formula	bond length (measured) [Å]
TaC (Fm-3m, NaCl type, for Ta-C)	2.23
YBa2Cu3O7 (orthorhombic, shortest Y-O, average of several refinements, for Y-O)	2.383
SiS2 (for Si-S)	2.14
AlN (P63mc, wurtzite, the three bonds not along c, for Al-N)	1.885
Zn2P2O7 (α, mean over all PO4 tetrahedra, for P-O)	1.539
K2ZrO3 (Pnma, for K-O)	2.65
BaSe (six-coordinate structure, for Ba-Se)	3.3
Se(SCN)2 (Pnma, orthorhombic, for C-N)	1.17
Co (fcc, for Co-Co)	2.499
Sc2O3 (Mn2O3 type, for Sc-O)	2.1
Al2MnO4 (Fd-3m, spinel, for Mn-O)	2
Pb2Sr2YCu3O8 (Cmmm, powder, for Y-O)	2.3989